[measured] La3Ga5SiO14 (langasite, in the basal plane, 298 K): linear thermal expansion coefficient = 5.1 10⁻⁶/K
[measured] Mg (mean coefficient, 273 to 373 K): linear thermal expansion coefficient = 26 10⁻⁶/K
[measured] Zn (mean over directions, 273 to 373 K): linear thermal expansion coefficient = 31 10⁻⁶/K
[measured] TiC0.89 (298 to 1273 K): linear thermal expansion coefficient = 8 10⁻⁶/K
[measured] FeAl (Pm-3m, B2): linear thermal expansion coefficient = 22 10⁻⁶/K
[measured] KI (cubic, 75 K): linear thermal expansion coefficient = 28 10⁻⁶/K
[measured] As (along c, 298 K): linear thermal expansion coefficient = 43 10⁻⁶/K
[measured] LaF3 (along c): linear thermal expansion coefficient = 11 10⁻⁶/K
[measured] V3Si (cubic): linear thermal expansion coefficient = 7.9 10⁻⁶/K
[measured] Th0.9Dy0.1O1.95 (293 to 1473 K): linear thermal expansion coefficient = 9.3 10⁻⁶/K
[measured] Pt0.678Rh0.322 (273 to 1773 K): linear thermal expansion coefficient = 11 10⁻⁶/K
[measured] Ho5Co6Sn18 (I41/acd, polycrystal, Tb5Rh6Sn18 type, along a, 295 to 318 K): linear thermal expansion coefficient = 11 10⁻⁶/K
[measured] Ge (cubic, 293 to 1073 K): linear thermal expansion coefficient = 7.1 10⁻⁶/K
[measured] PbI2 (hexagonal, along a, 298 K): linear thermal expansion coefficient = 31 10⁻⁶/K
[measured] Fe3C (mean over axes, 86 to 303 K): linear thermal expansion coefficient = 4.6 10⁻⁶/K
[measured] KNaCaTh(Si8O20) (tetragonal, along a, 873 K): linear thermal expansion coefficient = 4.4 10⁻⁶/K
[measured] SiO2 (silicon oxide fibers): linear thermal expansion coefficient = 0.55 10⁻⁶/K
[measured] U (orthorhombic, 298 K): linear thermal expansion coefficient = 13 10⁻⁶/K
[measured] Gd3Sc2Ga3O12: linear thermal expansion coefficient = 7.5 10⁻⁶/K
[measured] Cu2Se (berzelianite, 298 K): linear thermal expansion coefficient = 14 10⁻⁶/K
[measured] Dy (polycrystal, provisional, calculated from single-crystal expansion data, 700 K): linear thermal expansion coefficient = 10 10⁻⁶/K
[measured] Cr (Im-3m, bcc, 293 K): linear thermal expansion coefficient = 6.1 10⁻⁶/K
[measured] Ta (Im-3m, bcc, 300 to 2673 K): linear thermal expansion coefficient = 7.8 10⁻⁶/K
[measured] SiO2 (quartz, along c, 273 to 353 K): linear thermal expansion coefficient = 8 10⁻⁶/K